Experiment gives Fe (Im-3m, bcc (α), for C) an activation energy of diffusion of 20.1 kcal/mol. Experiment gives Ag (fcc, slight Arrhenius curvature, for Ag) an activation energy of diffusion of 44.3 kcal/mol. Experiments find that Ti (Im-3m, polycrystal, β, lower-energy term of two listed, for Sn, 1223 to 1873 K) has an activation energy of diffusion of 31.6 kcal/mol. Experiments find that Cd (for Au, along c, 448 to 583 K) has an activation energy of diffusion of 25.47 kcal/mol. Experiments find that Zn (for Zn) has an activation energy of diffusion of 21.8 kcal/mol. Experiments find that TiO0.807 (high-temperature form, defective NaCl structure, for Ti) has an activation energy of diffusion of 65 kcal/mol. Experiments find that Nb (for N) has an activation energy of diffusion of 34.9 kcal/mol. Experiments find that Fe (α, 0-0.1 at% C, for C, 233 to 623 K) has an activation energy of diffusion of 19.16 kcal/mol.